formula	defect level below the conduction band (experimental) [eV]
GaP (F-43m, zincblende, donor, P site, for S)	0.11
Ge (donor, thermal ionization energy, for Bi)	0.012
Si (acceptor, substitutional, average of measurements, for Pt)	0.23
BN (F-43m, zincblende, donor, for Si)	0.24
Si (donor, for Bi)	0.071
Si (acceptor (-/0), for C interstitial)	0.1
Si (donor, formed at 400 C, for oxygen donor)	0.07
Si (interstitial site, two-electron state, negative U, for B)	0.45
Ge (second acceptor, -/2-, substitutional, for Au)	0.2
Si (donor, optical ionisation energy, for Mg)	0.11
GaAs (As on Ga site, associated with EL2, for arsenic antisite)	0.75
Si (acceptor, Nb implanted, for Nb)	0.28
Si (donor ionisation energy, for P)	0.044
Si (Ni-related electron trap, silicided sample, for Ni)	0.42
Si (ion-implanted at Si-SiO2 interface, for Cs)	0.3
Si (donor, for O)	0.06
CdTe (donor, neutral to singly ionized; assignment to Cd interstitial disputed, for Cd interstitial, 298 K)	0.02
Si (acceptor, Si-A center, for oxygen-vacancy pair)	0.17
SiC (P63mc, 4H, donor, for Cr)	0.18
GaP (isoelectronic trap, for Zn-O pair)	0.3
Si (double donor, 0/+ transition, substitutional, for S)	0.31
Si (acceptor, from temperature dependence of high-injection lifetime, proton-irradiated n-type, for vacancy-oxygen pair (A-centre))	0.17
GaAs (deep donor, one of two levels, for O)	1.2
Ge (donor, for Co, 300 K)	0.58
GaAs (E4 trap, proposed assignment, electron-irradiated n-type, for As antisite-As vacancy complex)	0.75
Si (donor, 0/+, interstitial, for Ti)	0.26
GaN (acceptor, irradiated n-type, for N interstitial)	1
GaN (donor, extended-defect behaviour, likely linked to dislocations, for N vacancy)	0.25
ZnS (F-43m, zinc blende, donor, heavily doped, for Al)	0.18
InP (electron trap, n-type, LEC-grown, for P vacancy)	0.45
SiC (P63mc, 6H, acceptor, V4+/V3+, V1/V2 level, for V)	0.65
Lu3Al5O12 (3+ ground state, optical photoionization threshold, for Ce, 298 K)	4.5